Q: What vacancy formation energy has been measured for Al?
A: 0.69 eV.

Q: What vacancy formation energy has been measured for Ni (monovacancy formation enthalpy)?
A: 1.6 eV.

Q: What vacancy formation energy has been measured for Nb (bcc)?
A: 3.1 eV.

Q: What vacancy formation energy has been measured for Si (neutral vacancy, uncertainty 0.5 eV)?
A: 3.6 eV.

Task: give the experimental result for Ag (Fm-3m, fcc).
Answer: vacancy formation energy 1.1 eV

Task: give the experimental result for W (bcc, monovacancy).
Answer: vacancy formation energy 3.9 eV

Task: give the experimental result for Ge.
Answer: vacancy formation energy 1.9 eV

Q: What vacancy formation energy has been measured for W?
A: 3.7 eV.

Task: give the experimental result for Au (Fm-3m, fcc).
Answer: vacancy formation energy 0.98 eV

Q: What vacancy formation energy has been measured for Au (monovacancy enthalpy, suggested value)?
A: 0.92 eV.

Q: What vacancy formation energy has been measured for Ni75Al15Fe10 (disordered phase, above order-disorder temperature)?
A: 1.5 eV.

Q: What vacancy formation energy has been measured for Cu (for Cu)?
A: 1.2 eV.

Q: What vacancy formation energy has been measured for Au (best value from quenching and positron annihilation)?
A: 0.95 eV.

Q: What vacancy formation energy has been measured for Sn (polycrystal, cast sample, from threshold and peak counting rate, for Sn)?
A: 0.5 eV.